[measured] SiC (ceramic, 1.8% porosity): transverse speed of sound = 7600 m/s
[measured] (Pb(In0.5Nb0.5)O3)0.27(Pb(Mg0.3333Nb0.6667)O3)0.40(PbTiO3)0.33 ([001]c-poled, c44E mode, along [001]): transverse speed of sound = 2900 m/s
[measured] Pb (isotropic, derived from tabulated elastic moduli): transverse speed of sound = 700 m/s
[measured] In (tetragonal, polarized [1-10]; from elastic constants, along [110]): transverse speed of sound = 603 m/s
[measured] Zn4Si2O7(OH)2(H2O) (hemimorphite, single observed shear mode, near a-b plane; along = direction cosines, along [-0.998,-0.042,0.040], 298 K): transverse speed of sound = 2690 m/s
[measured] Co (P63/mmc, ε, hcp): transverse speed of sound = 3000 m/s
[measured] PbS (300 K): transverse speed of sound = 1900 m/s
[measured] KBr (any polarisation, along [001]): transverse speed of sound = 1360 m/s